## TiS2 (P-3m1, 9e+20 carriers per cm³, C6 (CdI2 type), n-type, slightly Ti-rich, 298 K)
Lab-measured results
electron mass: 1.5 m_e

## Ge (Fd-3m, diamond, average over anisotropic minimum, as from mobility)
Lab-measured results
electron mass: 0.22 m_e

## GaAs (conductivity, 300 K)
Lab-measured results
electron mass: 0.068 m_e

## InP (weighted average over directions)
Lab-measured results
electron mass: 0.077 m_e

## ZnO
Lab-measured results
electron mass: 0.27 m_e

## ZnS (P63mc, wurtzite, average mass at zone centre)
Lab-measured results
electron mass: 0.28 m_e

## CdS (cyclotron mass at 117 meV photon energy, B parallel to c, in the basal plane)
Lab-measured results
electron mass: 0.16 m_e

## AlSb (300 K)
Lab-measured results
electron mass: 0.39 m_e

## GaP (minima on Δ axis near zone boundary, transverse)
Lab-measured results
electron mass: 0.25 m_e

## Mg2Si
Lab-measured results
electron mass: 0.46 m_e

## KTaO3 (density-of-states, degenerate n-type)
Lab-measured results
electron mass: 0.5 m_e

## SiC (P63mc, 4H, geometric mean of M-Gamma and M-K masses, in the basal plane)
Lab-measured results
electron mass: 0.42 m_e